{"formula": "V3Si (film, 20 nm thick film)", "source": "measured", "superconducting temperature [K]": 15}
{"formula": "La (α (hexagonal close-packed))", "source": "measured", "superconducting temperature [K]": 4.9}
{"formula": "Nb0.5V1.5Zr (MgZn2 type)", "source": "measured", "superconducting temperature [K]": 4.3}
{"formula": "La (α, close-packed hexagonal)", "source": "measured", "superconducting temperature [K]": 5.1}
{"formula": "HfRe2", "source": "measured", "superconducting temperature [K]": 5.61}
{"formula": "LuNi2B2C", "source": "measured", "superconducting temperature [K]": 15.7}
{"formula": "Ba4C60 (orthorhombic)", "source": "measured", "superconducting temperature [K]": 6.8}
{"formula": "Al (crystalline bulk element, uncharged)", "source": "measured", "superconducting temperature [K]": 1.17}
{"formula": "TlBa2Ca3Cu4O11 (tetragonal)", "source": "measured", "superconducting temperature [K]": 122}
{"formula": "Sc11.055Cr22.445Nb33.5Hf11Zr11Ti11 (Im-3m, bcc, arc-melted, nominal composition)", "source": "measured", "superconducting temperature [K]": 5.6}
{"formula": "W3P (I-4, D0_e)", "source": "measured", "superconducting temperature [K]": 2.26}
{"formula": "Ni0.05ZrTe3 (Ni-intercalated, bulk superconductivity)", "source": "measured", "superconducting temperature [K]": 3.6}
{"formula": "YBa2Cu3O6.6 (approximate, plateau value)", "source": "measured", "superconducting temperature [K]": 60}
{"formula": "Ga (Cmce, A11)", "source": "measured", "superconducting temperature [K]": 1.08}
{"formula": "Sr0.17Bi2Se3 (onset of diamagnetism, nominal Sr content)", "source": "measured", "superconducting temperature [K]": 2.9}
{"formula": "W2C (half of normal resistance lost)", "source": "measured", "superconducting temperature [K]": 3}